Reported measurements

| composition | formation enthalpy [kJ/mol], experimental |
|---|---|
| TiBr3 (R-3, BiI3 type) | -553 |
| Mg(OH)2 (brucite, 298 K) | -925 |
| Cr2N (298 K) | -114 |
| VO2 (α, 298 K) | -716 |
| As4O6 (cubic, 298 K) | -1310 |
| P4O10 (hexagonal, 298 K) | -3010 |
| AlI3 | -294 |
| Ag2O2 | -24 |
| TbPO4(H2O)0.5 (298 K) | -2080 |
| Li3AlF6 (298 K) | -3380 |
| OsS2 (298 K) | -146 |
| SrBr2 (298.15 K) | -718 |
| LiF (298 K) | -615 |
| CaMgSiO4 (Pnma, monticellite, 298 K) | -2250 |
| HfSiO4 (I41/amd, hafnon (zircon structure), 298 K) | -2050 |
| CrN | -124 |
| Mn3(PO4)2 (crystalline, 298 K) | -3120 |
| CaWO4 (298 K) | -1620 |
| Ta5Si3 (298 K) | -335 |
| Fe(OH)3 (298.15 K) | -823 |
| InBr (orthorhombic) | -176 |
| Tl5Se2Br (298 K) | -384 |
| Ba2TiO4 (298 K) | -2240 |
| BeCl2 (α, 298 K) | -490 |